Values from experiment

When NH4AlF4 (P4/mmm, KAlF4 type) is measured, the unit cell is a = 3.587 Å, c = 6.346 Å.

Researchers measured Li2FePO4F (triclinic) and found that its unit cell is a = 5.375 Å, b = 7.444 Å, c = 5.326 Å.

Researchers measured FeNiU (Fd-3m, C15 Cu2Mg type) and found that its unit cell is a = 7.054 Å.

Researchers measured CoSb2 (arsenopyrite, 298 K) and found that its unit cell is a = 6.52 Å.

When NiTe2 (hP3) is measured, the unit cell is a = 3.85 Å.

Researchers measured Gd10I16C4 and found that its unit cell is a = 10.463 Å, b = 16.945 Å, c = 11.22 Å.

Researchers measured Ba2CuUO6 (tetragonally distorted perovskite) and found that its unit cell is a = 8.18 Å, c = 8.84 Å.

When HoAgSn (P63mc, GaGeLi type) is measured, the unit cell is a = 4.672 Å.